Experimental results

By experiment, one obtains for Fe0.911O (Fm-3m, rock-salt) a density of 5.613 g/cm³. Measurements on CuDyPbSe3 (orthorhombic, calculated from X-ray cell) yield a density of 7.734 g/cm³. Measurements on W (Pm-3n, β (A15, Cr3Si type)) yield a density of 19.1 g/cm³. By experiment, one obtains for Fe50Ni30P14B6 (amorphous) a density of 7.42 g/cm³. Measurements on CdSO4 (given as specific gravity) yield a density of 4.691 g/cm³. By experiment, one obtains for Ca3Al2(SiO4)3 (grossular garnet, 600 K) a density of 3.571 g/cm³. By experiment, one obtains for Zn4Si2O7(OH)2(H2O) (Imm2, hemimorphite, X-ray density, 298 K) a density of 3.48 g/cm³. Measurements on Fe2F5(H2O)2 (Imma) yield a density of 2.94 g/cm³. Measurements on Mn (A6, 293 K) yield a density of 7.2 g/cm³. By experiment, one obtains for Pt (Fm-3m, fcc, X-ray density, 298 K) a density of 21.46 g/cm³. Measurements on MgBe13 yield a density of 1.788 g/cm³. By experiment, one obtains for MnS (Fm-3m, powder, NaCl type, 301 K) a density of 4.058 g/cm³. By experiment, one obtains for Sb (R-3m, A7) a density of 6.62 g/cm³. Measurements on Mn yield a density of 7.43 g/cm³. By experiment, one obtains for Zn2P2O7 (C2/c, α, X-ray density) a density of 4.13 g/cm³. Measurements on CuDy3GeS7 (hexagonal, calculated from X-ray cell) yield a density of 5.839 g/cm³. By experiment, one obtains for Tm a density of 9.32 g/cm³. By experiment, one obtains for LiCo6Ge6 (P6/mmm) a density of 7.67 g/cm³. By experiment, one obtains for CoIn2S4 (Fd-3m, spinel, 298 K) a density of 4.62 g/cm³. By experiment, one obtains for Ge3Sb4Te8 (amorphous, film) a density of 5.92 g/cm³. Measurements on ZnCO3 (rhombohedral) yield a density of 4.398 g/cm³. By experiment, one obtains for Ti (commercially pure, JIS grade 2) a density of 4.51 g/cm³. Measurements on Hg5In2Te8 (sphalerite type, calculated from X-ray lattice parameter) yield a density of 7.4069 g/cm³. Measurements on InSb (200 K) yield a density of 5.7835 g/cm³. By experiment, one obtains for HfS2 (hexagonal) a density of 6 g/cm³. Measurements on CoFe2O4 (Fd-3m, spinel) yield a density of 5.3 g/cm³. By experiment, one obtains for GeFe2O4 (Fd-3m, spinel, calculated from cell) a density of 5.51 g/cm³. By experiment, one obtains for Te(SeO3)O (Cc) a density of 4.927 g/cm³. Measurements on (H3AsO4)2(H2O) (P21/c) yield a density of 2.56 g/cm³. Measurements on K4Fe(CN)6(H2O)3 (I41/a, kafehydrocyanite, calculated from X-ray cell) yield a density of 1.89 g/cm³. By experiment, one obtains for SiO2 (C2/c, coesite, calculated from cell) a density of 2.909 g/cm³. By experiment, one obtains for Pu (γ (face-centred orthorhombic), phase stable at 200-310 C) a density of 17.1 g/cm³.